Experimental results

## Si3N4 (whiskers)
Measured results
Young's modulus: 380 GPa

## Fe (polycrystal, isotropic, texture-free)
Measured results
Young's modulus: 210 GPa

## Si (along [110])
Measured results
Young's modulus: 170 GPa

## ZnSe (polycrystal)
Measured results
Young's modulus: 71 GPa